Researchers measured Mg1.84Fe0.16SiO4 (olivine) and found that its elastic constant C22 is 198 GPa.